{"formula": "C (graphite, solid-gas interface, 1873 K)", "source": "measured", "mean surface energy [J/m²]": 0.931}
{"formula": "Ni (solid at melting point)", "source": "measured", "mean surface energy [J/m²]": 1.81}
{"formula": "NaCl (surface enthalpy, 298 K)", "source": "measured", "mean surface energy [J/m²]": 0.276}
{"formula": "Co (high temperature, printed temperature unit doubtful)", "source": "measured", "mean surface energy [J/m²]": 2.282}
{"formula": "Cu (fcc)", "source": "measured", "mean surface energy [J/m²]": 1.75}
{"formula": "Ni (crystal-vapor surface)", "source": "measured", "mean surface energy [J/m²]": 1.725}
{"formula": "Ni (at unstated elevated temperature)", "source": "measured", "mean surface energy [J/m²]": 1.9}
{"formula": "Ta (bcc, value for 0 K, 0 K)", "source": "measured", "mean surface energy [J/m²]": 2.9}
{"formula": "Zn (solid at melting point)", "source": "measured", "mean surface energy [J/m²]": 0.83}
{"formula": "Ni", "source": "measured", "mean surface energy [J/m²]": 2.28}
{"formula": "Ta (at melting point)", "source": "measured", "mean surface energy [J/m²]": 2.5}
{"formula": "Ag (in vacuum or inert atmosphere, 1023 K)", "source": "measured", "mean surface energy [J/m²]": 1.14}
{"formula": "BaF2", "source": "measured", "mean surface energy [J/m²]": 0.28}
{"formula": "Cu (fcc)", "source": "measured", "mean surface energy [J/m²]": 1.78}
{"formula": "Nb (bcc, value for 0 K, 0 K)", "source": "measured", "mean surface energy [J/m²]": 2.57}
{"formula": "Sn", "source": "measured", "mean surface energy [J/m²]": 0.69}